Experimental results

composition & method & zone-centre TO phonon [cm⁻¹] \\
\hline
GaN (P63mc, wurtzite, A1, unstrained) & experiment & 531.8 \\
CdSe (F-43m, zincblende, 300 K) & experiment & 169 \\
GaN (wurtzite, A1, strain-free bulk) & experiment & 530.7 \\
ZnTe (F-43m, zincblende) & experiment & 178 \\
RbF (Fm-3m, film, NaCl structure, 200 K) & experiment & 160 \\
ZnS0.6Se0.4 (S-like (ZnS-like) mode of two-mode mixed crystal) & experiment & 280 \\
ZnS (zincblende, k = 0) & experiment & 273 \\
Si (4.2 K) & experiment & 524 \\
AlN (P63mc, film, wurtzite, A1, heteroepitaxial, residual stress) & experiment & 611 \\
InN (P63mc, film, 1.2e+18 carriers per cm³, wurtzite, E1, n-type, in the basal plane) & experiment & 476.2 \\
ZnS (F-43m, zincblende) & experiment & 272 \\
ZnS0.597Se0.403 (upper of two TO modes) & experiment & 280.5 \\
ZnS (F-43m, zincblende, 300 K) & experiment & 273 \\
CdSe (P63mc, wurtzite, A1) & experiment & 169.1 \\
PbTe & experiment & 31 \\
AlN (P63mc, wurtzite, E1) & experiment & 667.2 \\